Measured properties

composition & method & refractive index \\
\hline
Fe(UO2)2(AsO4)2(H2O)12 (at 589 nm, kahlerite, in the basal plane) & experiment & 1.634 \\
(NH4)H2PO4 (along c) & experiment & 1.477 \\
AlAs (zincblende, at photon energy near the band gap, 300 K) & experiment & 3.178 \\
NaCl (at 2000 nm) & experiment & 1.52 \\
H2O (P63/mmc, at 700 nm, ice Ih, 253 K) & experiment & 1.3074 \\
Mg3B7O13Cl (boracite, mean of principal indices) & experiment & 1.67 \\
SiO2 (point group 32, in the basal plane) & experiment & 1.546 \\
NiCO3 (R-3c, at 589 nm, calcite type, along c) & experiment & 1.721 \\
BaF2 (infrared window material) & experiment & 1.5 \\
SiC (F-43m, at 616 nm, 3C) & experiment & 2.6446 \\
TlI (at 589 nm, cubic) & experiment & 2.78 \\
Zn5AgInS7 (at 1064 nm, along c, 298 K) & experiment & 2.34 \\
NaMg2CrSi3O10 (at 589 nm, krinovite, greatest principal value) & experiment & 1.76 \\
SiO2 (at 1957 nm, quartz, in the basal plane) & experiment & 1.522 \\
SiC (at 1064.2 nm, in the basal plane) & experiment & 2.583 \\
SiO (amorphous, at 193 nm, 298 K) & experiment & 1.8 \\
KTa0.65Nb0.35O3 (at 623 nm, cubic) & experiment & 2.29 \\
PbO (Pca21, at 671 nm, massicot, orthorhombic, greatest principal value) & experiment & 2.71 \\
K2Ca(CO3)2 (at 589 nm, bütschliite, along c) & experiment & 1.453 \\
KMg3AlSi3O10F2 (at 589 nm, fluorphlogopite, synthetic, least principal value) & experiment & 1.522 \\
KAlSi3O8 (C2/m, at 589 nm, high sanidine, greatest principal value) & experiment & 1.522 \\
Si (at 1060 nm, coarsely rounded value) & experiment & 3.5 \\
Sc2Si2O7 (at 589 nm, greatest principal value) & experiment & 1.803 \\
ZnS (Ag- or Cu-doped scintillator) & experiment & 2.4 \\